Measured properties

| composition | formation enthalpy [kJ/mol], experimental |
|---|---|
| NiSO4 (298.15 K) | -872.9 |